Laboratory data

Ti5Sb3 (orthorhombic oP32) was studied experimentally, and its unit cell equals c = 7.135 Å.

UTi2O6 (brannerite) was studied experimentally, and its unit cell equals a = 9.812 Å, b = 3.77 Å, c = 6.925 Å.

CuRhMnO4 (spinel) was studied experimentally, and its unit cell equals a = 8.38 Å.

As measured, RhAsSe (pyrite type, 298 K) is found to have a unit cell of a = 5.934 Å.